Laboratory data

Task: give the experimental result for Fe2O3 (haematite, for Fe, 298 K).
Answer: hyperfine field 510 kOe

Task: give the experimental result for Fe (saturation value, field negative in sign, for Fe).
Answer: hyperfine field 339 kOe

Q: What hyperfine field has been measured for GdFe3 (R-3m, PuNi3 type, c site, for Fe, 4.2 K)?
A: 249 kOe.

Task: give the experimental result for Fe (at dilute Cu solute in Fe host, for Cu, 273 K).
Answer: hyperfine field 213 kOe

Q: What hyperfine field has been measured for FeCl3(H2O)6 (magnetically ordered state, not saturated (ordering at 1.46 K), for Fe, 1.16 K)?
A: 396 kOe.

Q: What hyperfine field has been measured for La0.6Sr0.4FeO3 (R-3c, rhombohedral, Fe(3-x)+ sextet 1, oxygen-deficient, quenched in CO/CO2 10:90, for Fe, 130 K)?
A: 556 kOe.

Q: What hyperfine field has been measured for Ho3Fe5O12 (garnet, tetrahedral site, for Fe, 303 K)?
A: 390 kOe.

Task: give the experimental result for Mn0.61Fe2.39O4 (for Fe).
Answer: hyperfine field 470 kOe

Task: give the experimental result for DyFeO3 (distorted perovskite, extrapolated to 0 K, for Fe, 0 K).
Answer: hyperfine field 548 kOe

Task: give the experimental result for Fe2P (other of two Fe sites, for Fe, 90 K).
Answer: hyperfine field 115 kOe

Task: give the experimental result for NiFe2O4 (Fd-3m, inverse spinel, tetrahedral A site, for Fe, 4 K).
Answer: hyperfine field 506 kOe

Task: give the experimental result for Fe (particles electrochemically reduced on carbon electrode in 4 M KOH at -1.2 V, for Fe).
Answer: hyperfine field 330 kOe

Task: give the experimental result for FeOOH (δ, Fe3+, first of two sites, for Fe, 0 K).
Answer: hyperfine field 525 kOe

Q: What hyperfine field has been measured for Ca2Fe2O5 (octahedral site, for Fe, 295 K)?
A: 509 kOe.

Task: give the experimental result for Sm3Fe5O12 (garnet, for Sm, 16 K).
Answer: hyperfine field 2900 kOe